formula, source, cohesive energy [eV per atom]
"Pb3O4 (tetragonal, 0 K)", measured, 3.4